compound, source, bond length [Å]
"Rb2Ti6O13 (Na2Ti6O13 type, mean of 8 distances, for Rb-O)", measured, 2.92
"ZnF2(Pb5(CrO4)3SiO4)2 (P-1, hemihedrite, Pb(3)-F, for Pb-F)", measured, 2.35
"KAuO2 (Pmmm, powder, for Au-O)", measured, 2.08
"CdO (Fm-3m, rocksalt, for Cd-O)", measured, 2.36
"Ag3Mo15Se19 (R-3c, In2Mo15Se19 type, shortest Mo-Mo, within Mo3 triangle of Mo9 cluster, for Mo-Mo)", measured, 2.656
"Ge (P43212, γ-Ge, tetragonal, decompressed from β-Ge, for Ge-Ge)", measured, 2.49
"HfC (Fm-3m, NaCl type, for Hf-C)", measured, 2.319
"RbReO4 (for Re-O, 297 K)", measured, 1.722
"TiS3 (P21/m, ZrSe3 type, monoclinic, shortest metal-anion distance, for Ti-S)", measured, 2.358
"NaB15 (Imma, average external to icosahedra, for B-B)", measured, 1.746
"NaYGeO4 (Pna21, γ-Ca2SiO4 type, shortest of several, for Na-O)", measured, 2.24
"BiPO4(H2O)0.5 (shortest Bi-O distance, for Bi-O)", measured, 2.31